Experimental results

## Nd3Fe24.5Cr4.5 (C2/m, powder)
Measured results
Curie temperature: 413 K